Values from experiment

Q: What formation enthalpy has been measured for Cd3As2 (298.15 K)?
A: -42 kJ/mol.

Task: give the experimental result for Pd(OH)2 (298 K).
Answer: formation enthalpy -385 kJ/mol

Q: What formation enthalpy has been measured for NaH2PO4 (298 K)?
A: -1540 kJ/mol.

Task: give the experimental result for B2O3 (amorphous, glass, 298 K).
Answer: formation enthalpy -1250 kJ/mol

Q: What formation enthalpy has been measured for LiAlO2 (298 K)?
A: -1190 kJ/mol.

Task: give the experimental result for Fe2Pu (ζ).
Answer: formation enthalpy -27 kJ/mol

Task: give the experimental result for SnBr4(H2O)8 (298 K).
Answer: formation enthalpy -2740 kJ/mol

Task: give the experimental result for LaI3 (298 K).
Answer: formation enthalpy -664 kJ/mol

Task: give the experimental result for MgTe (wurtzite, 298 K).
Answer: formation enthalpy -209 kJ/mol

Q: What formation enthalpy has been measured for KCl (standard enthalpy)?
A: -436 kJ/mol.

Task: give the experimental result for TeO2 (298 K).
Answer: formation enthalpy -322 kJ/mol

Q: What formation enthalpy has been measured for Mg3(PO4)2 (farringtonite, 298 K)?
A: -3780 kJ/mol.